Reported measurements

| compound | density [g/cm³], experimental |
|---|---|
| Ti (Im-3m, β, bcc, high-temperature phase, actual measurement temperature unclear) | 4.3 |
| RhBi2 (P21/c, arsenopyrite, 298 K) | 12 |
| Cs (293 K) | 1.9 |
| Mg0.85Fe0.15SiO3 (Pbca, orthopyroxene) | 3.3 |
| S (Fddd, orthorhombic, directly measured) | 2.1 |
| NiSe (300 K) | 7.2 |
| W (drawn metal fibre) | 19 |
| Cu (approximate) | 9 |